Reported measurements

| formula | melting point [K], experimental |
|---|---|
| WC | 3070 |
| N2H4 (solid) | 274.69 |
| Ga2EuTe4 | 1283 |
| ReF7 | 321 |
| Sm2SiO5 (monoclinic) | 2215 |
| NH4H2PO4 | 463 |
| Ne (Fm-3m, fcc) | 25 |
| ZrC0.87 | 3813 |
| Li2TiO3 (B) | 1820 |
| RbSCN | 457 |
| Ag2SO4 | 928 |
| SiCl4 | 205.5 |
| V2O4 | 1818 |
| NiBe (Pm-3m, B2) | 1878 |
| SmAlO3 (cubic, approximate) | 2255 |
| CdGeP2 (I-42d, chalcopyrite, approximate) | 1060 |
| CeK(PO3)4 (incongruent) | 1153 |
| Na2GeO3 | 1333 |
| Al2O3 (approximate value) | 2323 |
| AlSb | 1323 |
| ZnS (wurtzite) | 2123 |
| CdSe (P63mc, wurtzite) | 1530 |
| GdI3 | 1198 |
| TlBr0.42I0.58 (KRS-5, nominal composition) | 688 |